{"formula": "NH4SH (B25 type)", "source": "lab-measured", "unit cell": "a = 6.023 Å, c = 4.017 Å"}
{"formula": "YBa2(Cu0.97Ni0.03)3O6 (tetragonal, oxygen content nominal, d about 1)", "source": "lab-measured", "unit cell": "a = 3.882 Å, c = 11.828 Å"}
{"formula": "YAlO3 (perovskite, cubic or pseudocubic cell)", "source": "lab-measured", "unit cell": "a = 3.68 Å"}
{"formula": "Tb2TeO6 (hexagonal)", "source": "lab-measured", "unit cell": "a = 10.54 Å, c = 10.02 Å"}
{"formula": "Ba4C60 (body-centered orthorhombic, 5 K)", "source": "lab-measured", "unit cell": "a = 11.601 Å, b = 11.184 Å, c = 10.884 Å"}
{"formula": "PbSO4 (powder)", "source": "lab-measured", "unit cell": "a = 8.482 Å, b = 5.4 Å, c = 6.962 Å"}
{"formula": "ZnSiP2 (I-42d, chalcopyrite, 298 K)", "source": "lab-measured", "unit cell": "a = 5.399 Å"}
{"formula": "La2GeS5 (monoclinic, La2GeS5 type, monoclinic angle is gamma (unique axis c))", "source": "lab-measured", "unit cell": "b = 7.641 Å"}
{"formula": "CaCo4Sb11Sn (Im-3, filled skutterudite)", "source": "lab-measured", "unit cell": "a = 9.063 Å"}
{"formula": "Pr1.112Fe4B4 (298 K)", "source": "lab-measured", "unit cell": "a = 7.15 Å"}
{"formula": "ErCoO3 (orthorhombic, Pbnm setting)", "source": "lab-measured", "unit cell": "a = 5.121 Å, b = 5.419 Å, c = 7.352 Å"}
{"formula": "YbMo6S8 (R-3, rhombohedral, hexagonal axes)", "source": "lab-measured", "unit cell": "c = 11.35 Å"}
{"formula": "YbGaMnO4 (R-3m, (1,1)-type)", "source": "lab-measured", "unit cell": "c = 25.7 Å"}
{"formula": "Cr3C2 (tongbaite)", "source": "lab-measured", "unit cell": "a = 5.57 Å, b = 11.47 Å, c = 2.816 Å"}
{"formula": "ZnMo6Se8 (Chevrel phase, rhombohedral, hexagonal axes)", "source": "lab-measured", "unit cell": "a = 9.903 Å, c = 10.712 Å"}
{"formula": "NdFeO3 (distorted perovskite)", "source": "lab-measured", "unit cell": "a = 5.441 Å, b = 5.573 Å, c = 7.753 Å"}